Reported measurements

Researchers measured KH2PO4 (at 450 nm, along c) and found that its refractive index is 1.4756.
When ZnSe (infrared window material) is measured, the refractive index is 2.43.
Researchers measured InP (at 399.9 nm, 524 K) and found that its refractive index is 3.8987.
Researchers measured Na2SiO3(H2O)9 (at 589 nm, orthorhombic, greatest principal value) and found that its refractive index is 1.46.
When ThO2 (at 589 nm) is measured, the refractive index is 2.17.
When NiSeO4(H2O)6 (at 589 nm, middle principal value) is measured, the refractive index is 1.5353.
When SiO2 (amorphous, at 670.8 nm, fused silica, 291 K) is measured, the refractive index is 1.4561.
Researchers measured Cu2(UO2)2V2O8(OH)2(H2O)6 (P21/c, at 589 nm, sengierite, greatest principal value) and found that its refractive index is 1.94.
Researchers measured As20Ge20S60 (amorphous, film, at 632.8 nm, after light exposure, film under 100 nm thick) and found that its refractive index is 2.3.
Researchers measured LiTaO3 (at 1058 nm, in the basal plane) and found that its refractive index is 2.1366.
Researchers measured BaMg(CO3)2 (R32, at 589 nm, norsethite, in the basal plane) and found that its refractive index is 1.694.
When ZnS (at 12000 nm, Irtran 2 material, 293 K) is measured, the refractive index is 2.1688.
When NaCl (at 546.1 nm, rock salt, relative to air, 293 K) is measured, the refractive index is 1.5474.
Researchers measured AlO(OH) (at 589 nm, mean index; made by steam hydration of Al2O3; neither diaspore nor boehmite) and found that its refractive index is 1.65.
When NaAl11O17 (P63/mmc, at 589 nm, diaoyudaoite, along c) is measured, the refractive index is 1.663.
When W (at 579 nm, bulk sample, 298 K) is measured, the refractive index is 2.76.
When InSb (at 9000 nm, 300 K) is measured, the refractive index is 3.967.
Researchers measured Cu(OH)IO3 (at 589 nm, orthorhombic, dimorph of salesite, greatest principal value) and found that its refractive index is 2.052.
Researchers measured CdTe (ceramic, at 268601 nm, hot-pressed, far infrared) and found that its refractive index is 3.254.
Researchers measured CaCO3 (at 1497 nm, in the basal plane) and found that its refractive index is 1.6346.
When Bi (at 589 nm) is measured, the refractive index is 1.782.
Researchers measured NH4UO2PO4(H2O)3 (at 589 nm, uramphite, along c) and found that its refractive index is 1.564.
Researchers measured KFe2OH(PO4)2(H2O)2 (at 589 nm, greatest principal value) and found that its refractive index is 1.741.
Researchers measured Ag (film, at 650 nm, evaporated) and found that its refractive index is 0.07.
Researchers measured KY(WO4)2 (at 1060 nm, from Sellmeier fit, middle principal value) and found that its refractive index is 2.011.
When AlPO4(H2O)2 (at 589 nm, variscite, greatest principal value) is measured, the refractive index is 1.593.
Researchers measured ZnSe (at 1150 nm, 293 K) and found that its refractive index is 2.471.
Researchers measured Ca1.995Fe0.995Al1.935Si3.055O12(OH) (at 589 nm, epidote, natural, greatest principal value) and found that its refractive index is 1.788.
Researchers measured CdS (at 633 nm, hexagonal 6mm, in the basal plane) and found that its refractive index is 2.46.
Researchers measured B and found that its refractive index is 3.08.
Researchers measured SiO2 (amorphous, film, at 193 nm) and found that its refractive index is 1.56.
When Al0.67Ga0.33As (at 1300 nm) is measured, the refractive index is 3.06.